Measured properties

compound & method & density [g/cm³] \\
\hline
Eu2O2S & experiment & 7 \\
Na4GeSe4(H2O)14 (monoclinic, calculated from X-ray cell) & experiment & 2.2 \\